Laboratory data

GdTaO4 (fergusonite, along b) | measured | linear thermal expansion coefficient 12 10⁻⁶/K
TaN (porosity 7.8%, 293 to 973 K) | measured | linear thermal expansion coefficient 3.6 10⁻⁶/K
CeS1.4 (with 1.5 at% Ta impurity, 293 to 1273 K) | measured | linear thermal expansion coefficient 13 10⁻⁶/K
La0.6Sr0.4FeO3 (perovskite, temperature range not clearly stated) | measured | linear thermal expansion coefficient 16 10⁻⁶/K
CaO (301 to 528 K) | measured | linear thermal expansion coefficient 12 10⁻⁶/K
Pd (373 K) | measured | linear thermal expansion coefficient 11 10⁻⁶/K
Ce2Mg3(NO3)12(H2O)24 (trigonal, along c, 120 K) | measured | linear thermal expansion coefficient 50 10⁻⁶/K
Mo2Ti2AlC3 (ceramic, 350 to 1100 K) | measured | linear thermal expansion coefficient 11 10⁻⁶/K
LiF (300 K) | measured | linear thermal expansion coefficient 34 10⁻⁶/K
Mg1.9Zn0.1Al4Si5O18 (hexagonal cordierite (indialite structure), average over axes, (2a+c)/3, 298 to 1083 K) | measured | linear thermal expansion coefficient 1.1 10⁻⁶/K
Er (along c, 293 K) | measured | linear thermal expansion coefficient 16 10⁻⁶/K
Os (hexagonal, in the basal plane, 298 K) | measured | linear thermal expansion coefficient 3.9 10⁻⁶/K
Dy (P63/mmc, hcp) | measured | linear thermal expansion coefficient 10 10⁻⁶/K
Cr2GeC (211 MAX phase, along a) | measured | linear thermal expansion coefficient 12 10⁻⁶/K
HfB2 (hexagonal) | measured | linear thermal expansion coefficient 7.5 10⁻⁶/K
SiO2 (amorphous, fused quartz, 298 to 473 K) | measured | linear thermal expansion coefficient 0.6 10⁻⁶/K
SiC (6H, along c) | measured | linear thermal expansion coefficient 4.7 10⁻⁶/K
FePO4 (quartz, mean linear coefficient, 973 to 1473 K) | measured | linear thermal expansion coefficient -5 10⁻⁶/K
Zr2O(PO4)2 (ceramic, β, along a) | measured | linear thermal expansion coefficient 5 10⁻⁶/K
ZnSe (163 K) | measured | linear thermal expansion coefficient 5.6 10⁻⁶/K
Mn (I-43m, α, recommended value, 500 K) | measured | linear thermal expansion coefficient 27 10⁻⁶/K
MgO (polycrystal, 298 to 1273 K) | measured | linear thermal expansion coefficient 14 10⁻⁶/K
MgAl2O4 | measured | linear thermal expansion coefficient 9 10⁻⁶/K
(ZrO2)0.97(Y2O3)0.03 (ceramic, tetragonal) | measured | linear thermal expansion coefficient 10 10⁻⁶/K
SrCl2 (298 K) | measured | linear thermal expansion coefficient 21 10⁻⁶/K
MgAl2O4 (Fd-3m, ceramic, spinel, mean up to 200 C) | measured | linear thermal expansion coefficient 7 10⁻⁶/K
SrO (Fm-3m, NaCl type) | measured | linear thermal expansion coefficient 14 10⁻⁶/K
Zr | measured | linear thermal expansion coefficient 5.8 10⁻⁶/K
Cu (oxygen-free copper, commercial sheet, 298 to 573 K) | measured | linear thermal expansion coefficient 18 10⁻⁶/K
Ru (along c, 623 K) | measured | linear thermal expansion coefficient 10 10⁻⁶/K
SrMoO4 (I41/a, powder, scheelite, in the basal plane, 303 K) | measured | linear thermal expansion coefficient 6.9 10⁻⁶/K
Nb (300 K) | measured | linear thermal expansion coefficient 7.1 10⁻⁶/K